Laboratory data

PuTe (298 K) by measurement -> heat capacity 73.1 J/(mol K)
Zn (mean over the temperature range, 293 to 373 K) by measurement -> heat capacity 25.4 J/(mol K)
CuSO4 (298 K) by measurement -> heat capacity 98.77 J/(mol K)
KAl2(AlSi3O10)(OH)2 (muscovite) by measurement -> heat capacity 317 J/(mol K)